Values from experiment

- Be (hexagonal, Reuss value from single-crystal elastic constants, 300 K): bulk modulus (lab-measured) 114.3 GPa